formula	cohesive energy (experimental) [kJ/mol]
Po (enthalpy of atomization from standard state, 298 K)	142
Mg (standard enthalpy of atomization at 298 K, 298 K)	146
Ag (fcc, heat of sublimation)	284
Zr (P63/mmc, hcp)	610
Fe (atomization enthalpy at 25 C, 298 K)	416
Gd (atomization enthalpy at 298 K, 298 K)	398
Se (standard sublimation enthalpy, 298 K)	227
CaF2 (enthalpy of atomization)	1550